{"formula": "Al (293 K)", "source": "lab-measured", "Young's modulus [GPa]": 72}
{"formula": "Ba (bcc)", "source": "lab-measured", "Young's modulus [GPa]": 13}
{"formula": "Sn (body-centred tetragonal)", "source": "lab-measured", "Young's modulus [GPa]": 47.5}
{"formula": "Ta8ZrC9 (about 92% dense, 298 K)", "source": "lab-measured", "Young's modulus [GPa]": 363.4}
{"formula": "Rh", "source": "lab-measured", "Young's modulus [GPa]": 344.8}
{"formula": "Ir (annealed)", "source": "lab-measured", "Young's modulus [GPa]": 524}
{"formula": "Cu (Fm-3m, polycrystal, fcc, oxygen-free copper, soft temper)", "source": "lab-measured", "Young's modulus [GPa]": 117.2}
{"formula": "Ti3SiC2 (P63/mmc, ceramic, 312 MAX phase, approximate)", "source": "lab-measured", "Young's modulus [GPa]": 320}